Q: What Néel temperature has been measured for Ca3CoMnO6?
A: 16 K.

Q: What Néel temperature has been measured for CsVCl3 (P63/mmc, CsNiCl3 type)?
A: 13.3 K.